Measured properties

formula, source, superconducting temperature [K]
Sn1.1Mo6Se7.5 (Chevrel phase), measured, 4.2
"(Sr0.7Ca0.3)0.9CuO2 (infinite-layer, p-type, oxygenated under high pressure, nominal composition, contains Sr-O defect layers)", measured, 110
"Nb3Au (Pm-3n, A15, arc-melted)", measured, 11.5
Mo26Re25Ru33Pd8Pt9C27 (fcc), measured, 2.28
MgB2 (maximum onset), measured, 39
"LaNiC2 (Amm2, CeNiC2 type)", measured, 2.75
Al (crystalline element), measured, 1.17
"Al (film, thin film bolometer thermometer, above bulk value)", measured, 1.4
"Hg0.7Cr0.3Sr2CuO4.6 (polycrystal, 1201, onset, nominal composition, synthesised at 6 GPa)", measured, 60
Nb0.6Re0.1Zr0.1Hf0.1Ti0.1 (bcc), measured, 5.7
"Ta5Nb25Hf25Re10Ti35 (Im-3m, bcc, arc-melted, nominal composition)", measured, 3.95
ErRh4B4 (superconductivity destroyed at lower temperature by ferromagnetism), measured, 8.5
Tl0.5Bi0.5CaSr2Cu2O7 (nominal composition), measured, 83
La (approximate value), measured, 4.8
"Bi2Sr2CaCu2O8 (film, Bi-2212, zero resistance)", measured, 71
Ti, measured, 0.42